Measured properties

compound & method & Poisson's ratio \\
\hline
B4C (ceramic, hot-pressed without additive, porosity below 0.5%) & experiment & 0.17 \\
Ba2YbAlO5 (ceramic) & experiment & 0.235 \\
Al2O3 (R-3c, ceramic, α (corundum), 99.5% alumina, 3.87 g/cm3) & experiment & 0.22 \\
ZnS (Cleartran) & experiment & 0.28 \\
Si3N4 (bulk value) & experiment & 0.3 \\
Cu0.7Zn0.3 (70Cu-30Zn brass, 293 K) & experiment & 0.35 \\
SiC (ceramic, sintered with Al2O3 additive, commercial beta-SiC powder, 298 K) & experiment & 0.14 \\
Th (Fm-3m, fcc (α-Th), annealed, 298 K) & experiment & 0.27 \\
Al5BO9 (ceramic, 99% dense) & experiment & 0.258 \\
KCl (rocksalt) & experiment & 0.29 \\
Ni (Fm-3m, polycrystal, fcc) & experiment & 0.297 \\
SrTiO3 & experiment & 0.23 \\